Measurements on CdS (under photoexcitation, without optical quenching, Hall) yield an electron mobility of 235 cm²/(V s).